Reported measurements

By experiment, one obtains for Hg4SiSe6 a unit cell of a = 12.811 Å, b = 7.403 Å, c = 12.747 Å.
By experiment, one obtains for V (cubic) a unit cell of a = 3.02 Å.
By experiment, one obtains for BeO (P63mc, bromellite) a unit cell of a = 2.68 Å, c = 4.36 Å.
By experiment, one obtains for CaAl2Si7O18(H2O)7 (stilbite) a unit cell of a = 13.63 Å, b = 18.17 Å, c = 11.31 Å.